In the laboratory, Ga0.25In0.75As0.50P0.50 (film, 6e+14 carriers per cm³, Hall, 77 K) shows an electron mobility of 36000 cm²/(V s).
In the laboratory, ZnO (film, 2.7e+18 carriers per cm³, 40 nm film on glass by pulsed laser deposition, Hall, 298 K) shows an electron mobility of 4.4 cm²/(V s).